Values from experiment

composition & method & Young's modulus [GPa] \\
\hline
Al (fcc, low-temperature limit) & experiment & 78.24 \\
Co80P20 (amorphous) & experiment & 105 \\